Laboratory data

## Cs2CuBr4 (orthorhombic Pnma, 298 K)
Measured results
unit cell: a = 10.17 Å, b = 7.96 Å, c = 12.91 Å

## HoRh2Si2 (polycrystal, tetragonal cell)
Measured results
unit cell: a = 4.03 Å, c = 9.9 Å

## BaAl2Nd2B12O25 (P6mm)
Measured results
unit cell: a = 4.57 Å, c = 24.93 Å

## AgYbS2 (Fm-3m, cubic NaCl type)
Measured results
unit cell: a = 5.49 Å

## PbI2 (CdI2 type)
Measured results
unit cell: a = 4.55 Å

## TiFe2 (P63/mmc, C14)
Measured results
unit cell: a = 4.78 Å, c = 7.77 Å

## (NH4Cl)0.796(MnCl2(H2O)2)0.204 (tetragonal)
Measured results
unit cell: a = 7.62 Å, c = 8.09 Å

## Ba0.8Sr0.2TiO3 (ceramic, tetragonal perovskite, 298 K)
Measured results
unit cell: a = 3.98 Å, c = 4 Å

## Ca(UO2)3(CO3)(OH)6(H2O)3 (urancalcarite)
Measured results
unit cell: a = 15.42 Å, b = 16.08 Å, c = 6.97 Å

## Al3Ti (I4/mmm, powder, DO22)
Measured results
unit cell: a = 3.85 Å, c = 8.58 Å

## Mg3Nd (Fm-3m, Fe3Al type (D0_3))
Measured results
unit cell: a = 7.39 Å

## FeF3(H2O)3 (P4/n, β)
Measured results
unit cell: a = 7.85 Å, c = 3.88 Å